{"formula": "Er0.5Tb0.5 (polycrystal, planar ferromagnet)", "source": "measured", "magnetic order": "ferromagnetic"}
{"formula": "Fe2(MoO4)3 (L-type)", "source": "measured", "magnetic order": "ferrimagnetic"}
{"formula": "Gd33Fe67 (amorphous)", "source": "measured", "magnetic order": "ferrimagnetic"}
{"formula": "Yb2Fe14B (noncollinear fan structure)", "source": "measured", "magnetic order": "ferrimagnetic"}
{"formula": "Co2MnAl (Fm-3m, L2_1)", "source": "measured", "magnetic order": "ferromagnetic"}
{"formula": "Fe2TiO4", "source": "measured", "magnetic order": "antiferromagnetic"}
{"formula": "CeNi12B6", "source": "measured", "magnetic order": "antiferromagnetic"}
{"formula": "SrRu0.85Ti0.15O3 (polycrystal)", "source": "measured", "magnetic order": "ferromagnetic"}
{"formula": "Cs2CuBr4 (Pnma, incommensurate helical structure)", "source": "measured", "magnetic order": "antiferromagnetic"}
{"formula": "SmNi4B", "source": "measured", "magnetic order": "ferromagnetic"}
{"formula": "HoScO3 (orthorhombic)", "source": "measured", "magnetic order": "antiferromagnetic"}
{"formula": "TbCoO3 (Pnma, GdFeO3 type, canted)", "source": "measured", "magnetic order": "antiferromagnetic"}